In the laboratory, NH4Al(SO4)2(H2O)12 (Pa-3, alum, specific gravity) shows a density of 1.7 g/cm³.
In the laboratory, RbH2PO4 (298 K) shows a density of 2.858 g/cm³.